Experimental results

Mg1.8Fe0.2SiO4 (Pnma, olivine, adiabatic, 300 K) | measured | bulk modulus 129.3 GPa
Si | measured | bulk modulus 100 GPa
RbCl (6-coordinate) | measured | bulk modulus 16.7 GPa
Fe (α, 293 K) | measured | bulk modulus 172 GPa
Ni (Fm-3m, fcc) | measured | bulk modulus 190 GPa
MgSiO3 (Pnma, perovskite, isothermal, K' assumed 4, 298 K) | measured | bulk modulus 247 GPa
GaAs (adiabatic, 300 K) | measured | bulk modulus 75.5 GPa
Ti3SiC2 (P63/mmc) | measured | bulk modulus 190 GPa
CaCO3 (R-3c, calcite, adiabatic) | measured | bulk modulus 70.8 GPa
Hg2Cl2 (tetragonal, isothermal, Hill average of single-crystal constants, 298 K) | measured | bulk modulus 20.08 GPa
NaF (adiabatic, from single-crystal elastic constants, 298 K) | measured | bulk modulus 48.2 GPa
ZnS (polycrystal, cubic, 293 K) | measured | bulk modulus 78 GPa